Laboratory data

| compound | saturation moment per atom [μB], experimental |
|---|---|
| Mn5Ge3C0.6 (film, average per Mn, from saturation magnetisation and film volume, 5 K) | 1.1 |